| composition | defect level above the valence band [meV], experimental |
|---|---|
| ZnSe (acceptor, Zn site, for Na) | 124 |
| ZnO (film, acceptor, P-implanted film, approximate, for P, 8 K) | 120 |
| SiC (F-43m, 3C, acceptor, for Al) | 254 |
| ZnO (shallow acceptor, Zn site, approximate, for Li) | 300 |
| Ge (acceptor ionization energy, for Cu) | 43 |
| SiC (6H, acceptor, for B) | 300 |
| CdTe (acceptor, substitutional on Cd site, for Na) | 59 |
| GaAs (film, acceptor, for C, 4.2 K) | 27 |
| GaN (film, deep Mg-related level, annealed p-type film, approximate, for Mg, 298 K) | 350 |
| GaN (acceptor, for Mg) | 200 |
| Ge (substitutional, deep acceptor, for Mn) | 160 |
| InP (acceptor, for Cd, 1.8 K) | 57 |
| ZnO (film, acceptor, from free-electron-acceptor peak, approximate, for P, 8 K) | 120 |
| InP (acceptor, In site, for Zn) | 47 |
| Ge (acceptor, substitutional Mn, for Mn) | 160 |
| GaAs (acceptor, for Si, 5 K) | 34 |
| GaAs (deep level, one of two listed, for Co) | 160 |
| CdTe (2.8e+17 carriers per cm³, acceptor on Te site, N-doped p-type sample, for N) | 57 |
| Ge (for B) | 10 |
| Si (for Cu-Cu pair) | 102 |
| ZnSe (acceptor, LPE and OMCVD-grown, for N) | 114 |
| GaAs (acceptor, Ga site, optical binding energy, for Cd) | 35 |
| CuInSe2 (I-42d, chalcopyrite, acceptor, for Cu vacancy) | 70 |
| GaP (6e+16 carriers per cm³, acceptor, thermal, compensating donors 3.1e16 cm-3, for C) | 46 |
| Ge (acceptor, for Hg) | 230 |
| GaP (acceptor, Ga site, for Be, 2 K) | 57 |
| Ge (acceptor, ionization energy, for Al) | 11 |
| CuInSe2 (acceptor, for Cu vacancy) | 60 |
| GaAs (acceptor, isolated impurity in bulk, for Be) | 28 |
| CuInSe2 (film, acceptor, for Cu on In site, 4.2 K) | 40 |
| Si (acceptor, for Al) | 70 |
| GaP (acceptor on Ga site, low concentration, for Zn) | 70 |